In the laboratory, Sc shows a linear thermal expansion coefficient of 10 10⁻⁶/K.